Reported measurements

Experiment gives As (amorphous, film, maximum of Im(-1/eps) from optical data) a bulk plasmon energy of 18 eV.
Experiment gives V (main high-energy loss peak) a bulk plasmon energy of 21 eV.
Experiments find that CdSnP2 (maximum of energy loss function, thinned crystal about 50 nm) has a bulk plasmon energy of 15.7 eV.